Measured properties

## Te (hexagonal, helical chains, along a, 295 K)
Experimental results
linear thermal expansion coefficient: 29.1 10⁻⁶/K

## SiC (ceramic, sintered, approximate typical value, density 3.1 g/cm3)
Experimental results
linear thermal expansion coefficient: 3.9 10⁻⁶/K

## CrB (CrB type)
Experimental results
linear thermal expansion coefficient: 12.3 10⁻⁶/K

## ZrO2 (pure, unstabilised zirconia, 293 to 473 K)
Experimental results
linear thermal expansion coefficient: 8 10⁻⁶/K

## Al0.9957Mo0.0043 (rapidly quenched foil, 1.5 wt% Mo, 573 K)
Experimental results
linear thermal expansion coefficient: 21.29 10⁻⁶/K

## LiGaO2 (orthorhombic, along a)
Experimental results
linear thermal expansion coefficient: 6 10⁻⁶/K

## Ta (polycrystal, 99.96% purity, 293 K)
Experimental results
linear thermal expansion coefficient: 6.48 10⁻⁶/K

## Al2O3 (R-3c, sapphire, 60° orientation, along 60° to c, 293 to 323 K)
Experimental results
linear thermal expansion coefficient: 5.8 10⁻⁶/K

## BaFe12O19 (ceramic, commercial sintered magnet)
Experimental results
linear thermal expansion coefficient: 10 10⁻⁶/K

## Cd (P63/mmc, hcp (A3), mean, 274 to 373 K)
Experimental results
linear thermal expansion coefficient: 29.4 10⁻⁶/K

## SiO2 (quartz, along c, 293 K)
Experimental results
linear thermal expansion coefficient: 7.47 10⁻⁶/K

## Yb2(WO4)3 (orthorhombic, along b, 473 to 1073 K)
Experimental results
linear thermal expansion coefficient: -2.65 10⁻⁶/K